formula, source, refractive index
"Al2Si4O10(OH)2 (at 589 nm, pyrophyllite, greatest principal value)", lab-measured, 1.601
"K2Al12O19 (at 589 nm, in the basal plane)", lab-measured, 1.668
"Ag (at 700 nm, bulk metal)", lab-measured, 0.075
"LiNbO3 (at 632.8 nm, doped 0.34 at% Nd, 2.56 mol% MgO, along c)", lab-measured, 2.1958
"ZrSiO4 (at 589 nm, zircon (high type), in the basal plane)", lab-measured, 1.925
"CaZrBAl9O18 (P63, at 589 nm, painite, in the basal plane)", lab-measured, 1.816
"CaZn2Si2O7(H2O) (Ama2, at 589 nm, junitoite, least principal value)", lab-measured, 1.656
"HgBr2 (at 589 nm, greatest principal value)", lab-measured, 2.095
"KPu(SO4)2(H2O)1 (at 589 nm, greatest principal value)", lab-measured, 1.633
CsBr (at 360 nm), lab-measured, 1.79
"CaFe3Si2O8(OH) (at 589 nm, ilvaite, greatest principal value)", lab-measured, 1.883
"Y3Al5O12 (at 2100 nm, Ho3+ doped)", lab-measured, 1.83
"Ca2Mg(PO4)2(H2O)2 (P-1, at 589 nm, collinsite, may contain some Fe, middle principal value)", lab-measured, 1.642
"BP (long-wavelength electronic limit n_inf, extrapolated)", lab-measured, 2.78
"MgCO3 (at 589 nm, magnesite, in the basal plane)", lab-measured, 1.7
InP (at 539.1 nm), lab-measured, 3.682
"H0.5Al0.5(UO2)2(AsO4)2(H2O)20 (at 589 nm, arsenuranospathite I, middle principal value)", lab-measured, 1.538
"H4(NH4)2Al2(PO4)4(H2O)1 (at 589 nm, least principal value)", lab-measured, 1.565
"CaMoO4 (I41/a, along c)", lab-measured, 1.978
LiNbO3 (wavelength and polarisation not clearly stated), lab-measured, 2.2
"CdTe (F-43m, at 1400 nm, zincblende, 300 K)", lab-measured, 2.7
"Pt(NH3)2(NO2)2BrCl (isomer with NH3 trans to NH3, middle principal value)", lab-measured, 1.835
"Mg12Fe8(SiO4)10 (at 589 nm, olivine, middle principal value)", lab-measured, 1.735
"FeAl2(SO4)4(H2O)22 (at 589 nm, halotrichite, middle principal value)", lab-measured, 1.486
"Al2O3 (R-3c, at 141643 nm, sapphire, in the basal plane)", lab-measured, 3.087
Zn (at 633 nm), lab-measured, 3.54
"BaTiO3 (at 633 nm, cubic, paraelectric phase, above Tc of 120 C)", lab-measured, 2.42
"LiNO3 (at 589 nm, trigonal, greatest principal value)", lab-measured, 1.737
"SiO2 (at 589 nm, cristobalite, single listed index)", lab-measured, 1.49
"AlAsO4(H2O)2 (Pbca, at 589 nm, mansfieldite, Oregon sample, biaxial negative, least principal value)", lab-measured, 1.627
As38.7Se61.3 (amorphous), lab-measured, 2.79
"Zr(SO4)2(H2O)4 (Fddd, at 589.3 nm, orthorhombic, greatest principal value)", lab-measured, 1.678